When ZnTe is measured, the static permittivity is 9.67.
When SbSI (polycrystal, clamped (constant strain), polar axes aligned, along c, 273 K) is measured, the static permittivity is 550.